Laboratory data

When Fe0.865Al0.135 (polycrystal, for Fe) is measured, the activation energy of diffusion is 52 kcal/mol.
Researchers measured Fe (Im-3m, α, δ, for P, 1123 to 1731 K) and found that its activation energy of diffusion is 55 kcal/mol.
When Cd (for In, in the basal plane, 433 to 573 K) is measured, the activation energy of diffusion is 17 kcal/mol.
When AgZn (Im-3m, β, A2 bcc, for Ag, 623 to 873 K) is measured, the activation energy of diffusion is 17 kcal/mol.
Researchers measured Fe (polycrystal, α, for P, 1133 to 1173 K) and found that its activation energy of diffusion is 55 kcal/mol.
When Co (polycrystal, for Co, 1373 to 1678 K) is measured, the activation energy of diffusion is 68 kcal/mol.
When Zr (α, chemical diffusion, 1.15 at% Pu, for Pu, 973 to 1073 K) is measured, the activation energy of diffusion is 65 kcal/mol.
Researchers measured Fe (fcc, for Ni) and found that its activation energy of diffusion is 64 kcal/mol.